Al2SiO5 exhibits a band gap of about 9.4 eV.

Na0.5Bi2.5Nb2O9 has a 3.46 eV band gap.